compound & method & refractive index \\
\hline
CaAl6(PO4)4(OH)8(H2O)8 (at 589 nm, coeruleolactite) & experiment & 1.58 \\
ZrSiO4 (at 589 nm, zircon, natural hyacinth, Ceylon, along c) & experiment & 1.9682 \\
CsPr(SO4)2(H2O)4 (P21/c, at 435 nm, least principal value) & experiment & 1.538 \\
K2Fe(SO4)2(H2O)4 (C2/m, at 589 nm, mereiterite, middle principal value) & experiment & 1.501 \\
Ca3Fe2(SiO4)3 (at 589 nm, demantoid garnet) & experiment & 1.89 \\
Ba2NaNb5O15 (at 630 nm, along c, 298 K) & experiment & 2.22 \\
NH4H2AsO4 (at 589 nm, tetragonal, along c) & experiment & 1.5232 \\
NaBi(MoO4)2 (I41/a, at 589.2 nm, scheelite type, along c) & experiment & 2.223 \\
SiO2 (amorphous, at 650 nm, fused quartz) & experiment & 1.4566 \\
KAl2(PO4)2F(H2O)4 (at 589 nm, orthorhombic, greatest principal value) & experiment & 1.533 \\
NaBO2(H2O)2 (at 589 nm, greatest principal value) & experiment & 1.484 \\
Fe2(CO3)(OH)2 (P21/c, at 589 nm, chukanovite, least principal value) & experiment & 1.673 \\